compound	refractive index (experimental)
CsBr (at 600 nm)	1.694
CdS (P63mc, at 515 nm, wurtzite, in the basal plane)	2.743
CaF2 (at 5000 nm, approximate value, at 2000 cm-1, 298 K)	1.4
C (Fd-3m, at 589 nm, diamond, relative to air, 293 K)	2.417
NaPu(SO4)2(H2O) (at 589 nm, greatest principal value)	1.649
PbWO4 (I41/a, at 589 nm, stolzite, least principal value)	2.19
TlHSO4 (at 589 nm, β, middle principal value)	1.679
InAs (at band gap photon energy)	3.52
C (Fd-3m, at 10600 nm, diamond)	2.381
K3Cu3AlO2(SO4)4 (at 589 nm, middle principal value)	1.548
Na22K(SO4)9(CO3)2Cl (at 589 nm, hanksite, in the basal plane, 298 K)	1.481
W (at 220 nm, 298 K)	2.43
(MgCO3)4Mg(OH)2(H2O)8 (at 589 nm, middle principal value)	1.521
Al2O3 (at 589 nm, hexagonal, in the basal plane)	1.769
Fe2O3 (R-3c, at 589 nm, hematite, relative to air, in the basal plane)	3.22
YAlO3 (at 1064 nm, Nd-doped laser crystal, along a)	1.926
HgGa2S4 (at 514.5 nm, along c, 298 K)	2.71
Sr2SiO4 (at 656.3 nm, greatest principal value)	1.752
AlCl3(H2O)6 (at 589 nm, least principal value)	1.507
ZnTe	2.7
CuSeO3(H2O)2 (at 589 nm, chalcomenite, middle principal value)	1.731
YVO4 (I41/amd, at 1060 nm, tetragonal, in the basal plane)	1.958
InP (at 413.3 nm)	4.4
Fe2Mg5Si8O22(OH)2 (C2/m, at 589 nm, cummingtonite, middle principal value)	1.65